Measured properties

Mg1.89Si0.97H0.33O4 (Fd-3m, hydrous ringwoodite (γ), adiabatic) by measurement -> bulk modulus 155 GPa